Experimental results

SiO2 (quartz, 298 K) was studied experimentally, and its static permittivity equals 5.